Laboratory data

Experiment gives Re (given as specific gravity) a density of 21 g/cm³.
Experiment gives Co (given as specific gravity) a density of 8.8 g/cm³.
Experiment gives CsCl (Pm-3m) a density of 4 g/cm³.
Experiments find that RbCdBr3 (Pnma, NH4CdCl3 type) has a density of 4.7 g/cm³.
Experiments find that Ca2(BN2)F (orthorhombic, from X-ray cell) has a density of 2.7 g/cm³.
Experiments find that RbAuF4 (I4/mcm, powder, KBrF4 type, X-ray density) has a density of 5.2 g/cm³.
Experiment gives Sn (approximate value) a density of 7.3 g/cm³.
Experiments find that VBr2 (hexagonal) has a density of 4.6 g/cm³.